{"formula": "FeBr2 (crystalline)", "source": "measured", "magnetic order": "antiferromagnetic"}
{"formula": "NdFe10SiC0.5 (I41/amd, BaCd11 type)", "source": "measured", "magnetic order": "ferromagnetic"}